Laboratory data

compound, source, Debye temperature [K]
Tc (298 K), measured, 422
"Fe2O3 (near 0 K, from T^3 law, calorimetric)", measured, 660
"SiC (P63mc, wurtzite)", measured, 1195
"VO1.995 (powder, insulating phase, evaluated at 150 K, calorimetric, 150 K)", measured, 950